formula & method & refractive index \\
\hline
NaCaB5O6(OH)6(H2O)5 (at 589 nm, ulexite, single listed value) & experiment & 1.5 \\
Ba(UO2AsO4)2(H2O)10 (at 589 nm, heinrichite) & experiment & 1.605 \\
KI (at 426 nm, Tl-doped scintillator) & experiment & 1.71 \\
HBO2 (at 589 nm, metaborite, isometric) & experiment & 1.618 \\